Measured properties

[measured] ((K0.5Na0.5)(Nb0.96Sb0.04)O3)0.96(Zn0.025(Bi0.5K0.5)0.975ZrO3)0.04 (ceramic, perovskite, R-T coexistence, 298 K): static permittivity = 2619
[measured] Si3N4 (ceramic): static permittivity = 8.3